Reported measurements

BiCuSeO (P4/nmm, film, ZrCuSiAs type, approximate) by measurement -> band gap 1.0 eV
CdSiP2 by measurement -> band gap 2.2 eV
MnSi1.73 (higher manganese silicide, thermal gap from intrinsic conduction at 700-1000 C, intrinsic electrical conductivity) by measurement -> band gap 0.6 eV
Al0.48In0.52As by measurement -> band gap 1.48 eV
GaAs (cubic, direct, 4.2 K) by measurement -> band gap 1.52 eV
GaN0.008As0.992 (film, annealed epilayer on GaAs(001), nominal 0.8% N, photoreflectance, 10 K) by measurement -> band gap 1.34 eV
AlAs by measurement -> band gap 2.3 eV
InP (F-43m, zincblende, direct, low temperature, optical spectra) by measurement -> band gap 1.42 eV